Values from experiment

compound & method & heat of fusion [kcal/mol] \\
\hline
Co (β) & experiment & 3.87 \\
Eu & experiment & 2.201 \\
UO2 & experiment & 18.2 \\
AgNO3 & experiment & 2.58 \\
H2S & experiment & 0.59 \\
KBO2 & experiment & 7.5 \\
WOCl4 & experiment & 10.85 \\
Li & experiment & 0.76 \\
Zn & experiment & 1.73 \\
I2 & experiment & 4.01 \\
PuF6 & experiment & 4.455 \\
Re (hcp) & experiment & 7.9 \\
Al2O3 (sapphire) & experiment & 26 \\
P (white) & experiment & 0.155 \\
Ce & experiment & 1.2 \\
K2B8O13 & experiment & 30.1 \\
NiCl2 & experiment & 18.5 \\
H2S & experiment & 0.57 \\
Pb & experiment & 1.2 \\
CaF2 & experiment & 7.1 \\
P (molecular P4 form) & experiment & 0.15 \\
H2O (ice, at 0 C) & experiment & 1.435 \\
HgI2 & experiment & 4.5 \\
Na2B8O13 (monoclinic) & experiment & 31.3 \\